Measured properties

compound	defect level below the conduction band (lab-measured) [meV]
GaP (donor, interstitial Li, Ga-type (series A), low temperature, for Li)	56
GaN (P63mc, wurtzite, neutral donor binding energy, O on N site, from hydrogenic fit to measured excitations, for O, 4.2 K)	32.3